Laboratory data

NaAlSiO4 (nepheline, 298 K) was studied experimentally, and its standard entropy equals 124 J/(mol K).

As measured, Ca3(PO4)2 (298 K) is found to have a standard entropy of 241 J/(mol K).

As measured, Cr7C3 (S(298.15 K) - S(0 K), zero-point entropy not included, 298.15 K) is found to have a standard entropy of 201 J/(mol K).

CaO (298.15 K) was studied experimentally, and its standard entropy equals 40 J/(mol K).

Pt (cubic) was studied experimentally, and its standard entropy equals 42 J/(mol K).

As measured, CaO (lime, 298 K) is found to have a standard entropy of 38 J/(mol K).

NiTi2 (cubic, 298 K) was studied experimentally, and its standard entropy equals 84 J/(mol K).

NaBrO3 (298 K) was studied experimentally, and its standard entropy equals 129 J/(mol K).

AlCl3(H2O)6 (chloraluminite, 298.15 K) was studied experimentally, and its standard entropy equals 318 J/(mol K).

As measured, SiC (α, hexagonal, 298 K) is found to have a standard entropy of 16 J/(mol K).

SiO2 (α quartz, 298.15 K) was studied experimentally, and its standard entropy equals 42 J/(mol K).

As measured, Nd2O3 (hexagonal, 298 K) is found to have a standard entropy of 159 J/(mol K).